| formula | unit cell, lab-measured |
|---|---|
| K14Fe4O13 (Na14Al4O13 type) | a = 6.779 Å, b = 29.562 Å, c = 6.721 Å |
| LiCoF4 | a = 5.54 Å, b = 4.665 Å, c = 5.447 Å |
| CaZrO3 (orthorhombic perovskite) | b = 8.01 Å |
| Sr8Al7Ga9Si30 (Pm-3n, powder, type I clathrate, 298 K) | a = 10.482 Å |
| PbI2 (P-3m1, CdI2 type) | a = 4.6 Å |
| Na0.2Ca2.9Al2O6 (P213, cubic C_II, 2.4% Na2O, approximate composition) | a = 15.248 Å |
| Na2Ca3B5O8(OH)2(SO4)2Cl (heidornite) | a = 10.21 Å, b = 7.84 Å, c = 18.79 Å |
| NbC0.86 (Fm-3m, B1 (NaCl type)) | a = 4.461 Å |
| Na3Fe2S4 | a = 6.633 Å, b = 10.675 Å, c = 10.677 Å |
| NdFeAsO (P4/nmm, ZrCuSiAs type) | a = 3.976 Å, c = 8.647 Å |
| CuBGeSe4 (tetragonal) | a = 5.596 Å, c = 5.478 Å |
| TiAl (P4/mmm, γ, L1_0, at 50 at.% Al) | a = 4 Å |
| Mg1.0133Fe1.98V0.0067O4 (Fd-3m, ceramic, spinel, slowly cooled at 10 C/h) | a = 8.367 Å |
| Ni0.613P0.024Sn0.363 (P63/mmc, Ni3Sn2 HT, InNi2 type, composition from microprobe) | a = 4.079 Å, c = 5.169 Å |
| Ne (Fm-3m, fcc, solid, below -243.59 C) | a = 4.462 Å |
| LaAlO3 (Pm-3m, perovskite) | a = 3.78 Å |
| Ti (α, 298 K) | a = 2.951 Å, c = 4.679 Å |
| Zn3P2 (tP40) | a = 8.12 Å |
| Ba2SiO4 (orthorhombic) | a = 5.798 Å |
| Bi2Te3 (hexagonal) | a = 4.383 Å, c = 30.487 Å |
| ZrB (cubic) | a = 4.65 Å |
| BaMn10O20(H2O)3 (psilomelane) | a = 9.56 Å, b = 2.88 Å, c = 13.85 Å |
| Si3N4 (P31c, α) | a = 7.753 Å, c = 5.617 Å |
| Ti5Si3 (P63/mcm, D8_8) | a = 7.44 Å, c = 5.14 Å |